Reported measurements

compound & method & Young's modulus [GPa] \\
\hline
Al2O3 (crystalline state) & experiment & 380 \\
W (polycrystal, hard-drawn wire) & experiment & 365 \\
MgO (Fm-3m, NaCl type, along [100]) & experiment & 247 \\
Ti2AlN (polycrystal, field-assisted sintered for 0.5 h, initial Al ratio 1.02, 298 K) & experiment & 254 \\